Measured properties

Q: What melting point has been measured for Cu2GeTe3?
A: 504 °C.

Task: give the experimental result for Fe0.571Mn0.267Si0.112Cr0.050.
Answer: melting point 1330 °C

Q: What melting point has been measured for SiO2 (high cristobalite (cubic))?
A: 1713 °C.

Task: give the experimental result for B4C (whisker).
Answer: melting point 2449 °C

Q: What melting point has been measured for ThNb4O12?
A: 1388 °C.

Q: What melting point has been measured for V3B2 (tetragonal)?
A: 2070 °C.

Task: give the experimental result for H2SO4.
Answer: melting point 10.9 °C

Q: What melting point has been measured for Cr3Si (Pm-3n, A15)?
A: 1773 °C.

Task: give the experimental result for Cr2B (incongruent).
Answer: melting point 1870 °C

Task: give the experimental result for Mg2SiO4 (ceramic, forsterite).
Answer: melting point 1900 °C

Task: give the experimental result for CaBi2B4O10 (incongruent).
Answer: melting point 700 °C

Task: give the experimental result for NO2SO3F.
Answer: melting point 200 °C

Task: give the experimental result for NH4Al(SO4)2(H2O)12 (Pa-3, tschermigite, melts in its water of crystallization).
Answer: melting point 93 °C

Task: give the experimental result for Ce2O2S.
Answer: melting point 2000 °C

Q: What melting point has been measured for SbI3?
A: 171 °C.

Task: give the experimental result for Cs2HgCl4.
Answer: melting point 450 °C